## FeBr2
Measured results
melting point: 955 K

## SnTe (cubic)
Measured results
melting point: 1079 K

## YRu2 (P63/mmc, C14 Laves)
Measured results
melting point: 2223 K

## H2S (triple point)
Measured results
melting point: 187.63 K

## Pb (bulk)
Measured results
melting point: 600 K

## Nb2O5
Measured results
melting point: 1780 K

## Tl(PO3)3 (C form, monoclinic)
Measured results
melting point: 1063 K

## Cu3Si (hexagonal)
Measured results
melting point: 1123 K

## Cl2 (solid)
Measured results
melting point: 171.65 K

## ScBr3
Measured results
melting point: 1242 K

## Tm
Measured results
melting point: 1830 K

## Sb2Se3 (orthorhombic)
Measured results
melting point: 884.15 K

## HCl (Solid II)
Measured results
melting point: 158.91 K

## V2O3
Measured results
melting point: 2210 K

## F2 (solid, triple point)
Measured results
melting point: 53.5 K

## TlNO3 (cubic)
Measured results
melting point: 483 K